Experimental results

formula	heat of fusion (measured) [kJ/mol]
Na2Si2O5	37.7
MgSiO3 (at 1850 K)	75.3
Na2S	19
BrF3 (solid)	12.01
CO (solid)	0.8
KReO4	32
UO2	78
Sm	8.63
Sr (Im-3m, bcc)	8.2
TaCl5 (from S2Cl2-TaCl5 phase diagram analysis)	35.146
NaAlSiO4 (metastable congruent melting)	49
Cs2O	19.2